formula	unit cell (lab-measured)
SiO2 (OS tridymite, incommensurate phase, listed with 150-190 C)	b = 5.02 Å, c = 8.18 Å